[lab-measured] UMn2: melting point = 1120 °C
[lab-measured] CaSO4 (Cmcm, anhydrite): melting point = 1460 °C
[lab-measured] CsO2: melting point = 600 °C
[lab-measured] ZnLa2Te4 (incongruent): melting point = 1262 °C
[lab-measured] WB: melting point = 2655 °C
[lab-measured] MgO: melting point = 2840 °C
[lab-measured] Fe3Zn10 (incongruent, peritectic formation temperature): melting point = 765 °C
[lab-measured] NiZr2: melting point = 1200 °C
[lab-measured] NH4NO3 (phase I, cubic): melting point = 169.6 °C
[lab-measured] (GeH3)3As: melting point = -84 °C
[lab-measured] Sb (gray metallic): melting point = 630.5 °C
[lab-measured] WC (α, incongruent, peritectic, in contact with graphite): melting point = 2776 °C
[lab-measured] H2SO4(H2O)2: melting point = -38.9 °C
[lab-measured] VSi2: melting point = 1699 °C
[lab-measured] F2 (solid, melting or triple point, at own vapour pressure): melting point = -219.6 °C
[lab-measured] Ca2Fe2O5: melting point = 1450 °C
[lab-measured] CdI2: melting point = 386.8 °C
[lab-measured] La3Ga5SiO14: melting point = 1470 °C
[lab-measured] Ce2O3 (cubic): melting point = 2210 °C
[lab-measured] ZnS (Ag-doped scintillator): melting point = 1850 °C
[lab-measured] CdBr2: melting point = 575 °C
[lab-measured] Sb2S3 (orthorhombic): melting point = 550 °C
[lab-measured] Na2MgCl4 (incongruent): melting point = 466 °C
[lab-measured] NbO2: melting point = 1901 °C